Values from experiment

Measurements on BN (hexagonal) yield a band gap of 5.95 eV.
By experiment, one obtains for AlN (P63mc, wurtzite, direct, single-particle gap without exciton binding, Γ7c-Γ7+v, 298 K) a band gap of 5.99 eV.
Measurements on CdS (direct, 300 K) yield a band gap of 2.42 eV.
Measurements on CuGaSe2 (chalcopyrite, direct) yield a band gap of 1.7 eV.
By experiment, one obtains for TiO2 (approximate) a band gap of 3.21 eV.
By experiment, one obtains for Bi2Se3 (R-3m, trigonal) a band gap of 0.2 eV.
By experiment, one obtains for GaN (P63mc, wurtzite, direct, 1.6 K) a band gap of 3.5 eV.
By experiment, one obtains for CuSbS2 (indirect, optical absorption, 300 K) a band gap of 1.55 eV.
Measurements on ZnS (film, polycrystalline, chemical bath deposited, 0.15 M precursors) yield a band gap of 3.47 eV.
Measurements on LiCl yield a band gap of 9.33 eV.
By experiment, one obtains for PbSe (direct, 300 K) a band gap of 0.28 eV.
Measurements on GaAs (30 K) yield a band gap of 1.5 eV.